formula	static permittivity (measured)
C (diamond, type II)	5.7
NaCl (10 kHz to 10 MHz, 358 K)	5.98
Pb0.9Sn0.1Ti0.95Mn0.05O3 (ceramic, tetragonal perovskite, eps33 at constant stress, poled ceramic)	141
Al2O3 (ceramic, 99.5% alumina, at 25 GHz)	9
BaTi0.95Co0.05O3 (ceramic, microwave frequency, oxygen-deficient (O3-delta))	74
Ba2NaNb5O15 (unclamped, along b)	242
NiWO4 (5 to 500 kHz, along a, 298 K)	17.4
PbZr0.378Ti0.400W0.110Mg0.033Zn0.077O3 (ceramic, perovskite, poled, constant stress, along poling axis)	2635